Measured properties

Cu3AsS4 (I-42m, at 1000 nm, luzonite, mean over grains, unpolarised, natural mineral) | lab-measured | reflectance 27.9 %
Rh (polycrystal, at 600 nm, fcc, polished) | lab-measured | reflectance 75.6 %
Pb4(CO3)Cl6(H2O) (at 470 nm, barstowite, polished section, higher of two anisotropic values) | lab-measured | reflectance 14 %
Ag2FeSnS4 (I-42m, at 580 nm, hocartite, R1 polarisation; natural, some Zn on Fe site) | lab-measured | reflectance 24.5 %
Ag3SbS3 (at 625 nm, pyrargyrite, mean over grains, unpolarised light) | lab-measured | reflectance 26.7 %
Ag3AsS3 (R3c, at 640 nm, proustite, R2, higher of two polarisations) | lab-measured | reflectance 28.5 %
AgHgAsS3 (C2/c, at 580 nm, laffittite, R1, lower of two polarisations) | lab-measured | reflectance 28.6 %
PdSbSe (P213, at 650 nm, milotaite, synthetic) | lab-measured | reflectance 48.2 %